Laboratory data

formula, source, thermal conductivity [W/(cm K)]
InAs, experimental, 0.315
"SiO2 (amorphous, 673 K)", experimental, 0.019
"Ti (purity at least 99.9%, 3 K)", experimental, 0.0432
"C (polycrystal, graphite, HOPG, along a)", experimental, 24
"C (polycrystal, graphite, HOPG, along c)", experimental, 0.1
"Y2O3 (doped with 1.05 wt% Nd2O3, 78 K)", experimental, 0.568
"Se (hexagonal, 300 K)", experimental, 0.02
"MnSi1.73 (polycrystal, 573 K)", experimental, 0.04
"Al6Si2O13 (mullite, specimen details and porosity not reported, 445.6 K)", experimental, 0.0287
"Na0.804WO3 (along [100], 771 K)", experimental, 0.257
"Zr (purity at least 99.9%, 80 K)", experimental, 0.373
"Al2O3 (polycrystal, 98% dense, 99.5% pure, 1000 K)", experimental, 0.0785